Experimental results

MoSi2 (tetragonal) by measurement -> Young's modulus 430 GPa
Al2O3 (ceramic, extrapolated to zero porosity) by measurement -> Young's modulus 402 GPa
Ti2AlC (P63/mmc) by measurement -> Young's modulus 277 GPa
NaAlSi3O8 (albite) by measurement -> Young's modulus 75 GPa
Ba0.92Ca0.08TiO3 (ceramic, poled ceramic, 298 K) by measurement -> Young's modulus 116 GPa
Fe0.938Si0.062 (3.2% Si by weight, along [100]) by measurement -> Young's modulus 117 GPa
Cu0.72Zn0.28 (polycrystal, α, alpha brass, 72% Cu, random orientation) by measurement -> Young's modulus 100.03 GPa
Ho (polycrystal, 298 K) by measurement -> Young's modulus 66.9 GPa
SiC (ceramic, 293 K) by measurement -> Young's modulus 410 GPa
Al2O3 by measurement -> Young's modulus 410 GPa
Ir (fcc, 298 K) by measurement -> Young's modulus 549 GPa
ThO2 (ceramic, with 0.5% CaO, 1173 K) by measurement -> Young's modulus 205.95 GPa
Na2Si2O5 (amorphous) by measurement -> Young's modulus 60.3 GPa
HfO2 by measurement -> Young's modulus 220 GPa
Y3Al5O12 (Tm-doped laser crystal) by measurement -> Young's modulus 310 GPa
SiC (ceramic, approximate, about 99% dense, B + C sintering aids, 298 K) by measurement -> Young's modulus 510 GPa